[measured] Kr (solid, from recoilless fraction, simple Debye model, 4.2 K): Debye temperature = 61 K
[measured] K (from data between half the Debye temperature and the Debye temperature, calorimetric): Debye temperature = 100 K
[measured] NbN: Debye temperature = 309 K
[measured] ZrNi2Sn (Heusler): Debye temperature = 318 K
[measured] Cd (low-temperature limit, calorimetric): Debye temperature = 204 K
[measured] Hf (chosen to fit specific heat at 100-300 K, calorimetric, 100 to 300 K): Debye temperature = 213 K
[measured] KBr (Fm-3m): Debye temperature = 174 K
[measured] Ti0.47V0.53 (β, derived from measured elastic constants by VRH averaging, elastic): Debye temperature = 355 K
[measured] WRe3 (I-43m, α-Mn type, calorimetric): Debye temperature = 348 K
[measured] Zn (hexagonal): Debye temperature = 234 K
[measured] Sn (Fd-3m, α (grey), calorimetric): Debye temperature = 212 K
[measured] Al (fcc, 298 K): Debye temperature = 390 K
[measured] KBr (from elastic constants extrapolated to 0 K, elastic, 0 K): Debye temperature = 172 K
[measured] FeSi (calculated from measured elastic constants, elastic): Debye temperature = 680 K
[measured] C (Fd-3m, diamond, fitted where Cm = half of 3R, calorimetric): Debye temperature = 1860 K
[measured] CsOs2O6 (Fd-3m, β-pyrochlore): Debye temperature = 232 K